In the laboratory, SrCO3 (SOL-A, 298 K) shows a formation enthalpy of -291.55 kcal/mol.